Experimental results

[experimental] Au (5s (O1), for Au): core-level binding energy = 107.8 eV
[experimental] Se (3p3/2, from valence band top, for Se): core-level binding energy = 160.7 eV
[experimental] SiC (C 1s, carbide component, Ar-activated reoxidised surface, for C): core-level binding energy = 283.5 eV
[experimental] ZnF2 (2p3/2, for Zn): core-level binding energy = 1023 eV